Laboratory data

[measured] InSe (rhombohedral): unit cell = a = 4.01 Å
[measured] ZnTe (cubic, 300 K): unit cell = a = 6.1 Å
[measured] TaO (Fm-3m, NaCl type, 298 K): unit cell = a = 4.43 Å
[measured] CdGa2S4 (I-4): unit cell = a = 5.57 Å
[measured] KNbO2F (Pm-3m, cubic perovskite): unit cell = a = 4.02 Å
[measured] Ba(Gd0.5Re0.5)O3 (Fm-3m, (NH4)3FeF6 type ordered perovskite): unit cell = a = 8.43 Å
[measured] Co2FeGe: unit cell = a = 5.74 Å
[measured] Ti5Re24 (I-43m, χ, αMn type, 83 at.% Re): unit cell = a = 9.6 Å
[measured] UGaRh (P-62m, Fe2P type): unit cell = a = 7 Å
[measured] Cu1.12Ag0.81Pb0.27Bi5.35S9 (makovickyite): unit cell = a = 13.37 Å, b = 4.05 Å, c = 14.71 Å
[measured] Sr0.98AlEu0.02Si4N7 (β, monoclinic): unit cell = a = 8.11 Å, b = 9.1 Å, c = 8.98 Å
[measured] AgNO2 (orthorhombic): unit cell = a = 3.51 Å, b = 6.14 Å, c = 5.15 Å
[measured] NaPt2 (Fd-3m, C15 Cu2Mg type): unit cell = a = 7.48 Å
[measured] Mn0.5Co0.5P2 (loellingite, structure assignment uncertain, 298 K): unit cell = a = 5 Å, b = 5.68 Å, c = 2.75 Å
[measured] SrMn8O16 (strontiomelane, natural sample): unit cell = a = 10 Å, b = 5.76 Å, c = 9.88 Å
[measured] Na3Sb (hexagonal): unit cell = a = 5.37 Å, c = 9.52 Å
[measured] CuSe2: unit cell = a = 6.12 Å
[measured] Yb0.8Fe4Sb12 (filled skutterudite): unit cell = a = 9.15 Å
[measured] KCl (Fm-3m, rock salt): unit cell = a = 6.29 Å
[measured] Cu3Ti (β, orthorhombic, smaller cell of two listed): unit cell = a = 2.58 Å, b = 4.53 Å, c = 4.35 Å
[measured] CoSe (P63/mmc, B8_1): unit cell = a = 3.61 Å, c = 5.3 Å
[measured] Nb0.25Ti0.5Hf0.25 (Im-3m, polycrystal, bcc, cold-worked wire, quenched from 1100 C): unit cell = a = 3.35 Å
[measured] NaSbO3 (Fd-3m, pyrochlore type, poorly crystallized): unit cell = a = 10.2 Å
[measured] PaF5: unit cell = a = 11.53 Å, b = 11.53 Å, c = 5.19 Å